Measurements on MoF5 yield a melting point of 67 °C. By experiment, one obtains for Cr5B3 (tetragonal) a melting point of 1900 °C. Measurements on InSbTe3 (incongruent) yield a melting point of 600 °C. Measurements on NiSi2 (β, incongruent (peritectic)) yield a melting point of 993 °C. Measurements on Zr3AlN (congruent) yield a melting point of 1507 °C. Measurements on InAlCl4 (congruent) yield a melting point of 274 °C. By experiment, one obtains for KNO3 a melting point of 333.5 °C. Measurements on KF(H2O)2 (Pmc21, orthorhombic) yield a melting point of 41 °C.